compound, source, linear thermal expansion coefficient [10⁻⁶/K]
"BaB2O4 (β, along a)", experimental, 4
"Fe3Al (Fm-3m, DO3, nominal Fe3Al, alloy listed with about 2.5 wt% Cr and 1 wt% Nb)", experimental, 11.5
Se (291 K), experimental, 36
Cr3C2 (423 to 1253 K), experimental, 10.9
Mn0.055Ag0.945 (673 K), experimental, 23.14
"Al2O3 (ceramic, 99% alumina ceramic, 298 to 1273 K)", experimental, 8
"NbC0.92 (cubic, 298 to 1273 K)", experimental, 6.99
"Al2O3 (ceramic, commercial sintered alumina, 99.5 wt% Al2O3, 293 to 673 K)", experimental, 6.8
Nb, experimental, 7.06
"Ta2N (5.4% porosity, 293 to 1273 K)", experimental, 5.2
"Mg1.76Fe0.24SiO4 (olivine, natural sample, along a, 296 to 1333 K)", experimental, 6.1
"Ni (mean linear, 273 to 373 K)", experimental, 13.3
"HfC (Fm-3m, ceramic, NaCl type, 293 to 1273 K)", experimental, 5.6
PrSn3 (200 K), experimental, 17.5
"Pu (Im-3m, ε, bcc, 749 to 913 K)", experimental, 25.6
"WC (polycrystal, 298 to 1273 K)", experimental, 4.9
"Mg2Al4Si5O18 (ceramic, cordierite, 97% dense, 323 K)", experimental, 0.3
"TiB2 (ceramic, commercial ceramic, 293 to 1273 K)", experimental, 8.2
"NaAlSi3O8 (P-1, polycrystal, albite, quasi-isotropic average)", experimental, 7
"Pb (fcc, 273 to 373 K)", experimental, 29
"Fe2SiO4 (fayalite, along b, 300 K)", experimental, 7.9
SiB6, experimental, 6.66
"Hg (solid, 100 K)", experimental, 36.9
"Be (polycrystal, 77 K)", experimental, 0.5
"LiAlSiO4 (ceramic, β-eucryptite, mean up to 700 C)", experimental, -6
Yb (500 K), experimental, 26.3
HfO2 (monoclinic), experimental, 6.1
"Si (<100> silicon, 293 to 673 K)", experimental, 3.24
Ir (373 K), experimental, 7
"SrV0.7Nb0.3O3 (oxygen-nonstoichiometric (3-delta), in 10% H2-N2, 373 to 1223 K)", experimental, 13.3
Ti5Si3 (along c), experimental, 22.2
W (1000 K), experimental, 5.05